Experimental results

## LiMnPO4 (Pnma, at 589 nm, lithiophilite, olivine type, natural mineral, middle principal value)
Experimental results
refractive index: 1.7

## KAlSi2O6 (at 589 nm, leucite, in the basal plane)
Experimental results
refractive index: 1.5